Measured properties

According to lab measurements, TiC0.72 (298 K) has a resistivity of 120 μΩ cm.
In the laboratory, Ni (ideally pure element, intrinsic part, 150 K) shows a resistivity of 2.24 μΩ cm.
According to lab measurements, NpSn3 (298 K) has a resistivity of 115 μΩ cm.
In the laboratory, Ir (wrought metal) shows a resistivity of 4.71 μΩ cm.
According to lab measurements, Ti4O7 (electrical conductivity, 298 K) has a resistivity of 966.2 μΩ cm.
In the laboratory, Tc (298 K) shows a resistivity of 18.5 μΩ cm.
According to lab measurements, CoSi2 (film, depends strongly on preparation) has a resistivity of 15 μΩ cm.
According to lab measurements, Pd (polycrystal, 298 K) has a resistivity of 10.73 μΩ cm.
According to lab measurements, PtSi (film, electron-beam reacted film on Si) has a resistivity of 17.9 μΩ cm.
According to lab measurements, Fe (293 K) has a resistivity of 9.64 μΩ cm.
In the laboratory, Ag0.990Pd0.010 (99 wt% Ag, 273 K) shows a resistivity of 1.891 μΩ cm.
According to lab measurements, MoSi2 (ceramic, sintered, 0-10% porosity, 293 K) has a resistivity of 22 μΩ cm.
According to lab measurements, Ta (film, lowest reported thin-film value, 295 K) has a resistivity of 12.4 μΩ cm.
According to lab measurements, W (bcc, 293 K) has a resistivity of 5.45 μΩ cm.
In the laboratory, Au (electrical conductivity, near room temperature, 298 K) shows a resistivity of 2.35 μΩ cm.
In the laboratory, Sb (electrical conductivity) shows a resistivity of 39.1 μΩ cm.
According to lab measurements, U (crystallographic average) has a resistivity of 30 μΩ cm.
According to lab measurements, Pb (573 K) has a resistivity of 47.938 μΩ cm.
In the laboratory, Ag0.972Pt0.028 (5 wt% Pt) shows a resistivity of 3.8 μΩ cm.
In the laboratory, Ir (near 273 K (temperature printed as 237 K)) shows a resistivity of 4.93 μΩ cm.
According to lab measurements, Ni (commercially pure, 293 K) has a resistivity of 6.9 μΩ cm.
According to lab measurements, TiSi2 (film, ion beam Ti on poly-Si, annealed 800 C; total including residual 3, 298 K) has a resistivity of 14 μΩ cm.
In the laboratory, VC0.42 (hexagonal, 293 K) shows a resistivity of 174 μΩ cm.
According to lab measurements, Pr (298 K) has a resistivity of 68 μΩ cm.
In the laboratory, Ni0.7488Al0.2512 (polycrystal, nominal composition, includes residual resistivity 2.92 uohm cm, 300 K) shows a resistivity of 28.1 μΩ cm.
In the laboratory, C (polycrystal, graphite, pyrographite, oriented crystallites, in the basal plane) shows a resistivity of 200 μΩ cm.
According to lab measurements, Ru (293 K) has a resistivity of 7.7 μΩ cm.
In the laboratory, Pt (300 K) shows a resistivity of 10.87 μΩ cm.
According to lab measurements, MoC (fcc) has a resistivity of 49 μΩ cm.
In the laboratory, Mo0.744Re0.256 (293 K) shows a resistivity of 17.5 μΩ cm.
According to lab measurements, VB2 (hexagonal) has a resistivity of 13 μΩ cm.
According to lab measurements, Ca24Al28O64 (I-43d, 2.3e+21 carriers per cm³, C12A7 electride, cubic, electride, conductivity) has a resistivity of 666.7 μΩ cm.